formula, source, resistivity [μΩ cm]
Cu (wire sample), experimental, 1.71
"Zn (P63/mmc, hcp, ideal resistivity, residual part subtracted, 273 K)", experimental, 5.45
Bi (173 K), experimental, 75.6
"Mg (along c, 500 K)", experimental, 6.9
"Pu0.973Ga0.027 (δ, 298 K)", experimental, 109
"Pb (standard cable-conductor value, 293 K)", experimental, 21.4
Pb (323 K), experimental, 23.1
Pd0.5Ag0.5 (electrical conductivity), experimental, 32.3
TaAl, experimental, 27
"Ag (bulk metal, 273 K)", experimental, 1.49
Al0.9889Mg0.0111 (273 K), experimental, 2.96
"NbN (polycrystal, pressed rod, 298 K)", experimental, 200
"Zr (hcp, 273 K)", experimental, 41
"Zn (residual resistivity subtracted, 295 K)", experimental, 5.92
La, experimental, 62.4
Pt0.949Ir0.051 (293 K), experimental, 19.6
Ag0.99Pd0.01 (77 K), experimental, 0.8
Cu0.6261Pd0.3739 (293 K), experimental, 27.79
"Ni (Fm-3m, fcc, ideal resistivity, impurity part subtracted, 273.15 K)", experimental, 6.58
"Ta (ideal resistivity, 150 K)", experimental, 6.13
Cu0.9513Zn0.0487 (300 K), experimental, 2.97
"Ni0.776Fe0.224 (78.5 wt% Ni, quenched from 600 C)", experimental, 16
Y (298 K), experimental, 57
"Hf (conductivity, 298 K)", experimental, 32.6